Reported measurements

composition, source, melting point [°C]
La2O3, measured, 2310
Zr, measured, 1854
NaCl (rock salt), measured, 801
BaBr2, measured, 856
Cu6Sn5 (incongruent), measured, 410
PFBr2, measured, -115
LiNO2, measured, 222
"UO2(NO3)2(H2O)2 (congruent, salt hydrate)", measured, 184
Tl2LaBr5 (5% Ce-doped), measured, 548
"SnTe3O8 (cubic, incongruent)", measured, 917
Mn, measured, 1235
Ag7SiS5I, measured, 903